Measured properties

- MgCO3(H2O)5 (at 589 nm, lansfordite, single listed value): refractive index (measured) 1.468
- TiO2 (Pbca, at 436 nm, brookite, middle principal value, 298 K): refractive index (measured) 2.7837
- K2Mn2(SO4)3 (at 589 nm, approximate value): refractive index (measured) 1.572
- Nd(BrO3)3(H2O)9 (at 589 nm, greatest principal value): refractive index (measured) 1.599
- Fe2(SO4)3(H2O)7 (at 589 nm, kornelite, artificial crystals, least principal value): refractive index (measured) 1.572
- Ca(AlSi2O6)2(H2O)2 (at 589 nm, wairakite, least principal value): refractive index (measured) 1.498
- BeCl2(H2O)4 (at 589 nm, middle principal value): refractive index (measured) 1.513
- SiO2 (at 486.1 nm, quartz, in the basal plane, 291 K): refractive index (measured) 1.5497
- ZnTe (F-43m, at 700 nm, zincblende): refractive index (measured) 2.91
- Al2(SO4)(OH)4(H2O)7 (at 589 nm, aluminite, Newhaven specimen, greatest principal value): refractive index (measured) 1.47
- Co(ClO3)2(H2O)6 (at 589 nm): refractive index (measured) 1.55
- Na2Mn5FeAl(PO4)6 (P21/c, at 589 nm, bobfergusonite, natural mineral, middle principal value): refractive index (measured) 1.698
- V (at 488 nm): refractive index (measured) 1.96
- CdSe (at 1529.5 nm, hexagonal, 6mm, in the basal plane): refractive index (measured) 2.4861
- TlBr (at 10000 nm, cubic): refractive index (measured) 2.339
- PbTe (mean over infrared transmission region): refractive index (measured) 5.5